- GaN (Fe-induced level, tentative assignment, for Fe): defect level below the conduction band (measured) 0.57 eV